Experimental results

Q: What linear thermal expansion coefficient has been measured for Be (hexagonal, along c, 300 K)?
A: 8.9 10⁻⁶/K.

Task: give the experimental result for Lu2O3 (293 to 1273 K).
Answer: linear thermal expansion coefficient 7.8 10⁻⁶/K

Q: What linear thermal expansion coefficient has been measured for Al2O3 (sapphire, along a)?
A: 7.5 10⁻⁶/K.

Task: give the experimental result for U3Si2 (P4/mbm, tetragonal, 298 to 1273 K).
Answer: linear thermal expansion coefficient 14.85 10⁻⁶/K

Task: give the experimental result for Cd (P63/mmc, polycrystal, hcp, 298 K).
Answer: linear thermal expansion coefficient 30.8 10⁻⁶/K

Q: What linear thermal expansion coefficient has been measured for LaNbO4 (777 to 1273 K)?
A: 8.4 10⁻⁶/K.

Q: What linear thermal expansion coefficient has been measured for Ta (Im-3m, bcc, 298 K)?
A: 5.93 10⁻⁶/K.

Q: What linear thermal expansion coefficient has been measured for Li (Im-3m, bcc)?
A: 46.6 10⁻⁶/K.

Q: What linear thermal expansion coefficient has been measured for Ti3AlCN (312 MAX phase, along a)?
A: 6 10⁻⁶/K.

Task: give the experimental result for Ni (600 K).
Answer: linear thermal expansion coefficient 15.9 10⁻⁶/K

Q: What linear thermal expansion coefficient has been measured for PbS (298 K)?
A: 20.4 10⁻⁶/K.

Task: give the experimental result for CsCl (73 K).
Answer: linear thermal expansion coefficient 31.4 10⁻⁶/K

Task: give the experimental result for AlSb (cubic).
Answer: linear thermal expansion coefficient 4 10⁻⁶/K

Task: give the experimental result for SiO2 (α-quartz, along c, 273 to 840 K).
Answer: linear thermal expansion coefficient 14 10⁻⁶/K

Q: What linear thermal expansion coefficient has been measured for ZrMo2O8 (cubic)?
A: -4.9 10⁻⁶/K.

Task: give the experimental result for B4C (literature value, temperature range not reported).
Answer: linear thermal expansion coefficient 4.5 10⁻⁶/K

Task: give the experimental result for BiIn (along c, 300 K).
Answer: linear thermal expansion coefficient -86 10⁻⁶/K

Q: What linear thermal expansion coefficient has been measured for Zn (along c, 650 K)?
A: 50.3 10⁻⁶/K.

Q: What linear thermal expansion coefficient has been measured for SiO2 (along c, 273 to 353 K)?
A: 7.97 10⁻⁶/K.

Q: What linear thermal expansion coefficient has been measured for Al2O3 (polycrystal, hexagonal, 273 to 473 K)?
A: 6.5 10⁻⁶/K.

Task: give the experimental result for C (amorphous, glassy carbon, density 1.5 g/cm3, 298 to 1273 K).
Answer: linear thermal expansion coefficient 2 10⁻⁶/K

Task: give the experimental result for Au (drawn wire, 273 to 373 K).
Answer: linear thermal expansion coefficient 14.2 10⁻⁶/K

Q: What linear thermal expansion coefficient has been measured for SiO2 (amorphous, fused silica, 200 K)?
A: 0.13 10⁻⁶/K.

Task: give the experimental result for Pt.
Answer: linear thermal expansion coefficient 8.62 10⁻⁶/K

Q: What linear thermal expansion coefficient has been measured for Sn (in the basal plane, 273 K)?
A: 15.8 10⁻⁶/K.

Q: What linear thermal expansion coefficient has been measured for Al (99.5% purity, 293 to 373 K)?
A: 23 10⁻⁶/K.

Q: What linear thermal expansion coefficient has been measured for MgO (Fm-3m, periclase, rock salt type)?
A: 11.52 10⁻⁶/K.

Task: give the experimental result for LuVO4 (I41/amd, zircon, average over axes, 298 to 1273 K).
Answer: linear thermal expansion coefficient 6.34 10⁻⁶/K

Q: What linear thermal expansion coefficient has been measured for BAs (cubic)?
A: 3.85 10⁻⁶/K.

Task: give the experimental result for Y5Ge3 (393 to 1173 K).
Answer: linear thermal expansion coefficient 13 10⁻⁶/K

Q: What linear thermal expansion coefficient has been measured for Al (800 K)?
A: 33.8 10⁻⁶/K.

Task: give the experimental result for Gd2SiO5 (along [100]).
Answer: linear thermal expansion coefficient 4.8 10⁻⁶/K